Reported measurements

P (white) was studied experimentally, and its melting point equals 44 °C.
H2 (solid, para-hydrogen) was studied experimentally, and its melting point equals -259 °C.
B4C (rhombohedral) was studied experimentally, and its melting point equals 2420 °C.
As measured, Sn is found to have a melting point of 231 °C.
As measured, Ge2P2S6 is found to have a melting point of 237 °C.
Ag2CrO4 (hexagonal) was studied experimentally, and its melting point equals 665 °C.
As measured, Am is found to have a melting point of 1170 °C.
KFeCl3 (β) was studied experimentally, and its melting point equals 406 °C.
As measured, Ag (99.95% purity, solidus equals liquidus) is found to have a melting point of 961 °C.
As measured, Be4Pd3 (incongruent) is found to have a melting point of 1200 °C.
As measured, Te (metallic tellurium) is found to have a melting point of 450 °C.
Ti3P (incongruent (peritectic)) was studied experimentally, and its melting point equals 1760 °C.
N (solid, molecular solid) was studied experimentally, and its melting point equals -210 °C.
As measured, Na2ThF6 is found to have a melting point of 705 °C.
As measured, CoAl (congruent) is found to have a melting point of 1630 °C.
Al2O3 (α (corundum)) was studied experimentally, and its melting point equals 2020 °C.